{"formula": "NdNi2P2", "source": "lab-measured", "Curie-Weiss temperature [K]": 10}